## NaF (low temperature)
Experimental results
zone-centre TO phonon: 262 cm⁻¹

## AlN (hexagonal, E1)
Experimental results
zone-centre TO phonon: 670 cm⁻¹

## CdS (hexagonal, E1, in the basal plane)
Experimental results
zone-centre TO phonon: 240 cm⁻¹

## ZnS0.330Se0.670 (higher-frequency of two TO modes)
Experimental results
zone-centre TO phonon: 287.5 cm⁻¹

## C (Fd-3m, diamond, first-order Raman shift)
Experimental results
zone-centre TO phonon: 1332 cm⁻¹

## CdTe0.94Se0.06 (local mode of Se, not main mode, 293 K)
Experimental results
zone-centre TO phonon: 172.4 cm⁻¹

## PbTe (4.2 K)
Experimental results
zone-centre TO phonon: 18.8 cm⁻¹

## AgI (β, A1, 80 K)
Experimental results
zone-centre TO phonon: 106 cm⁻¹

## CdS0.54Se0.46 (E1, upper of two modes, in the basal plane)
Experimental results
zone-centre TO phonon: 252.5 cm⁻¹

## BaF2 (Fm-3m, fluorite, 100 K)
Experimental results
zone-centre TO phonon: 193 cm⁻¹

## Al0.18Ga0.82As (AlAs-like mode)
Experimental results
zone-centre TO phonon: 360.1 cm⁻¹

## KF (cubic)
Experimental results
zone-centre TO phonon: 190 cm⁻¹

## C (Fd-3m, diamond, pure 13C, from polynomial fit to Raman data)
Experimental results
zone-centre TO phonon: 1281.1 cm⁻¹

## CdSe (P63mc, wurtzite, E1)
Experimental results
zone-centre TO phonon: 172 cm⁻¹

## RbF (Fm-3m, film, NaCl structure, 298 K)
Experimental results
zone-centre TO phonon: 158 cm⁻¹

## TlBr
Experimental results
zone-centre TO phonon: 43 cm⁻¹